Measured properties

## La
Measured results
Vickers hardness: 28 kgf/mm²

## MgO ((100) face, microhardness, 500 g load)
Measured results
Vickers hardness: 910 kgf/mm²

## Mo2B (tetragonal, 0.1 kgf load)
Measured results
Vickers hardness: 1660 kgf/mm²

## Bi
Measured results
Vickers hardness: 7 kgf/mm²

## Au0.481Ag0.349Pd0.170 (polycrystal, annealed, composition converted from wt%)
Measured results
Vickers hardness: 130 kgf/mm²

## Ag0.885Mn0.115
Measured results
Vickers hardness: 40 kgf/mm²

## CuAs2 (P21/c, paxite, 25 g load)
Measured results
Vickers hardness: 146 kgf/mm²

## Sm
Measured results
Vickers hardness: 39 kgf/mm²